Laboratory data

When NiI2 (insulator to metal, electronic transition, approximate, 298 K) is measured, the transition pressure is 19 GPa.

Researchers measured KBr (powder, high-pressure phase, to low-pressure phase, on decompression, hydrostatic) and found that its transition pressure is 1.52 GPa.

When Fe2O3 (P-1, ζ (distorted perovskite), to θ-Fe2O3 (Aba2), on cold compression, 298 K) is measured, the transition pressure is 67 GPa.

Researchers measured SbBr3 (II, to phase III, 348 K) and found that its transition pressure is 0.6575 GPa.

Researchers measured Y (Y-III, Sm type, to Y-IV, La type hP4, 298 K) and found that its transition pressure is 25 GPa.

When Sn (I41/amd, beta-tin, to body-centred tetragonal) is measured, the transition pressure is 9.5 GPa.

When CsPbI3 (Pnma, orthorhombic Pnma, to monoclinic C2/m, onset on compression; phases coexist to 18.1 GPa) is measured, the transition pressure is 6.9 GPa.

Researchers measured P (incommensurately modulated (P-IV), to simple hexagonal (P-V)) and found that its transition pressure is 137 GPa.

When I2 (molecular solid, molecular dissociation to monatomic structure) is measured, the transition pressure is 21 GPa.

When Fe0.98O (Fm-3m, powder, NaCl-type cubic (B1), to rhombohedral, hydrostatic (neon medium), 400 K) is measured, the transition pressure is 23 GPa.

When HgSe (F-43m, zincblende, to cinnabar) is measured, the transition pressure is 0.74 GPa.

When KClO3 (473 K) is measured, the transition pressure is 0.758 GPa.